Experimental results

- Ge0.97Mn0.03Te (polycrystal, 1e+21 carriers per cm³, rhombohedral, p-type, 298 K): Seebeck coefficient (experimental) 40 μV/K
- Cs (273 K): Seebeck coefficient (experimental) -0.8 μV/K
- Ag (300 K): Seebeck coefficient (experimental) 1.5 μV/K
- Pt (300 K): Seebeck coefficient (experimental) -5 μV/K
- Fe: Seebeck coefficient (experimental) 12 μV/K
- Pb (200 K): Seebeck coefficient (experimental) -0.83 μV/K
- Bi2Te3 (film, 1.1e+20 carriers per cm³, n-type, sputtered, annealed at 350 C): Seebeck coefficient (experimental) -134 μV/K
- Pt (873 K): Seebeck coefficient (experimental) -15 μV/K